Ba0.85Ca0.15Zr0.1Ti0.9O3 (ceramic, doped with 0.06 wt% Y2O3) by measurement -> ferroelectric Curie temperature 95 °C
Pb0.93La0.07(Zr0.65Ti0.35)0.9825O3 (ceramic) by measurement -> ferroelectric Curie temperature 150 °C
Ba4Sm2Fe2Nb8O30 (tungsten bronze, approximate) by measurement -> ferroelectric Curie temperature 130 °C
K0.5Na0.5NbO3 by measurement -> ferroelectric Curie temperature 393 °C
BaTiO3 (film, approximate, PLD film) by measurement -> ferroelectric Curie temperature 120 °C
(Pb(Zn0.3333Nb0.6667)O3)0.945(PbTiO3)0.055 (tetragonal to cubic) by measurement -> ferroelectric Curie temperature 165 °C
Ba0.25Sr0.75Nb2O6 (on cooling) by measurement -> ferroelectric Curie temperature 48 °C
BaTiO3 (cubic to tetragonal on cooling) by measurement -> ferroelectric Curie temperature 120 °C